Values from experiment

compound & method & superconducting temperature [K] \\
\hline
LiC2 (intercalated under pressure) & experiment & 1.9 \\